Task: give the experimental result for Na2Ca3Al2F14 (verneite, shorter set of three bonds, for Al-F).
Answer: bond length 1.784 Å

Task: give the experimental result for NdFS (for Nd-F).
Answer: bond length 2.53 Å

Q: What bond length has been measured for Y (Im-3m, β, bcc, phase stable above 1752 K, for Y-Y)?
A: 3.56 Å.

Q: What bond length has been measured for SnO (PbO type, for Sn-O)?
A: 2.21 Å.